compound, source, density [g/cm³]
"CaMn(HAsO4)2(H2O)2 (P-1, fluckite, calculated from X-ray cell)", experimental, 3.1
"Co2Si (Pnma, C37)", experimental, 7.3
"Ba4SiSb2Se11 (orthorhombic, X-ray density, 170 K)", experimental, 5.3
TiB2 (theoretical density), experimental, 4.5
K2Te (cubic), experimental, 2.5
(ZrO2)0.89(Y2O3)0.11, experimental, 5.9
Pt, experimental, 21
"SiC (F-43m, 3C)", experimental, 3.2
Cs2NaLuBr6 (Ce-doped), experimental, 4.3
K2Ni(CN)4, experimental, 1.9
Nd2S3 (α), experimental, 5.5
SrBi2Ta2O9, experimental, 8.8